Reported measurements

[measured] SiO2 (amorphous, at 587.6 nm, vitreous silica, synthetic fused silica): refractive index = 1.4585
[measured] NiSeO4(H2O)6 (at 434 nm, in the basal plane): refractive index = 1.5539
[measured] Na2SiO3(H2O)9 (at 589 nm, orthorhombic, middle principal value): refractive index = 1.455
[measured] Na2V6O16(H2O)3 (P2/m, at 589 nm, barnesite, least principal value): refractive index = 1.797